Reported measurements

formula	Néel temperature (measured) [K]
Y0.45Ca0.55MnO3 (Pnma, powder, orthorhombic perovskite, approximate)	100
Pr0.5Sr0.5MnO3 (perovskite, antiferromagnetic insulator to ferromagnetic metal transition)	136
CoCl2(H2O)6 (C2/m)	2.29
URu2Si2 (tiny-moment order, primary order parameter possibly non-magnetic (hidden order))	17.5
ErNi2B2C	6
Er0.8Pr0.2 (polycrystal)	49.2
HoMn0.7Cr0.3O3 (Pnma, orthorhombic GdFeO3 type, lower of two Néel temperatures (Mn/Cr and Ho moments order separately))	10
FeCl2	23.6